Zn2In2S5 is characterized by a band gap of about 2.62 eV. E_g(strontium monosulfide (SrS)) = 4.1 eV.